According to lab measurements, Fe2O3 (R-3c, corundum, mean M-O distance, six-coordinate metal, for Fe-O) has a bond length of 2.03 Å.
In the laboratory, ThOS (P4/nmm, PbFCl type, for Th-S) shows a bond length of 3 Å.
According to lab measurements, MnUO4 (Imma, Mn-O(2), shortest Mn-O, for Mn-O, 298 K) has a bond length of 2.06 Å.
In the laboratory, LaFeO3 (orthorhombic perovskite, Fe-O2 bond, Ce-series sample, for Fe-O) shows a bond length of 1.9729 Å.
According to lab measurements, HIO3 (α, short bonds, for I-O) has a bond length of 1.83 Å.
In the laboratory, NiSb2 (Pnnm, marcasite, two of the six metal-anion distances, for Ni-Sb) shows a bond length of 2.55 Å.
According to lab measurements, Mg2SiO4 (wadsleyite, average over octahedral sites, for Mg-O) has a bond length of 2.082 Å.
According to lab measurements, SnPb2O4 (Pbam, powder, for Sn-O) has a bond length of 2.045 Å.